Laboratory data

- BN (hexagonal, nanosheets, approximate value): band gap (measured) 5.9 eV
- AlP (zincblende, approximate): band gap (measured) 2.5 eV
- HgS (cinnabar (α, hexagonal)): band gap (measured) 2.1 eV
- AlSb (293 K): band gap (measured) 1.7 eV
- CrO3: band gap (measured) 2.0 eV
- GaP (indirect (X valley), Varshni Eg at 0 K, 0 K): band gap (measured) 2.4 eV
- AgAlTe2: band gap (measured) 2.3 eV
- BiOBr (undoped, solvothermal microspheres): band gap (measured) 2.6 eV